Experimental results

composition, source, unit cell
"P (white, cubic)", measured, a = 18.51 Å
Pu2O3 (hexagonal), measured, "a = 3.84 Å, c = 5.957 Å"
"IrSb2 (E1_b, monoclinic)", measured, "a = 5.63 Å, b = 6.573 Å, c = 3.575 Å"
"Ga4Pd5 (Pm-3m, CsCl type)", measured, a = 3.04 Å
Mn7O13(H2O)5 (birnessite), measured, "a = 2.84 Å, c = 7.27 Å"
"LaCu5 (P6/mmm, CaCu5 type)", measured, c = 4.116 Å
Ca2Al0.72Fe1.28O5 (orthorhombic), measured, "a = 5.583 Å, b = 14.58 Å, c = 5.374 Å"
NiAs (nickeline), measured, "a = 3.602 Å, c = 5.009 Å"